Laboratory data

compound	Young's modulus (experimental) [GPa]
Fe (298 K)	219
Fe (Im-3m, bcc)	224
Pt (polycrystal, pure, cast, 291 K)	168
Si (amorphous, film, hydrogenated a-Si:H, as-deposited)	119
Cr (polycrystal, 293 K)	279
ZnS (CVD material)	74
Al (303 K)	76
ZrC (carbon-deficient, C/Zr 0.94-0.89, 298 K)	407